{"formula": "PbS (Fm-3m, rock-salt)", "source": "measured", "temperature slope of the gap [meV/K]": 0.47}
{"formula": "AlSb (polycrystal, optical gap)", "source": "measured", "temperature slope of the gap [meV/K]": -0.4}
{"formula": "SbSI (Pna21, ferroelectric, ferroelectric region, below 22 C, optical absorption)", "source": "measured", "temperature slope of the gap [meV/K]": -2.2}
{"formula": "GaSb (direct gap, linear near room temperature)", "source": "measured", "temperature slope of the gap [meV/K]": -0.37}
{"formula": "Cu2O (cubic)", "source": "measured", "temperature slope of the gap [meV/K]": -0.2}
{"formula": "LiH3(SeO3)2 (monoclinic, optical absorption edge, 298 to 313 K)", "source": "measured", "temperature slope of the gap [meV/K]": -2}
{"formula": "Mg2Si (Fm-3m, antifluorite, indirect gap, infrared absorption, 85 to 370 K)", "source": "measured", "temperature slope of the gap [meV/K]": -0.5}
{"formula": "InSb (F-43m, zincblende)", "source": "measured", "temperature slope of the gap [meV/K]": -0.28}